Reported measurements

Researchers measured NOBF4 (rhombic, 298 K) and found that its density is 2.185 g/cm³. When Ce2Ti2Si2O11 (perrierite) is measured, the density is 4.3 g/cm³. When ZrH1.8 is measured, the density is 5.6 g/cm³. Researchers measured Mn2SiO4 (orthorhombic) and found that its density is 4.05 g/cm³. When Ca(OH)2 (P-3m1, portlandite (CdI2 type), 299 K) is measured, the density is 2.2415 g/cm³. When NdB6 is measured, the density is 4.95 g/cm³. When Nb (polycrystal, annealed, 296 K) is measured, the density is 8.57 g/cm³. Researchers measured Al2O3 (ceramic, semi-sintered, 3-7% porosity listed) and found that its density is 4 g/cm³. When HgS (P3221, cinnabar, X-ray density) is measured, the density is 8.202 g/cm³. Researchers measured FeCO3 (siderite, natural mineral, specific gravity) and found that its density is 3.8 g/cm³. Researchers measured Er (P63/mmc, hcp, 293 K) and found that its density is 9.06 g/cm³. When Sr0.94Al1.2Eu0.06Si2.8O1.2N4.8 (orthorhombic, calculated from X-ray cell) is measured, the density is 3.65 g/cm³. When C (P63/mmc, graphite, calculated from X-ray cell) is measured, the density is 2.253 g/cm³. Researchers measured Al4(SO4)(OH)10(H2O)5 (felsöbanyaite, X-ray density) and found that its density is 2.21 g/cm³. When Ca5Si6O17(H2O)5 (P1, clinotobermorite, X-ray density) is measured, the density is 2.61 g/cm³. Researchers measured Ti2O3 and found that its density is 4.574 g/cm³.